Values from experiment

Bi2S3 (bismuthinite) was studied experimentally, and its density equals 7 g/cm³.

Zr(MoO4)2 was studied experimentally, and its density equals 3.9 g/cm³.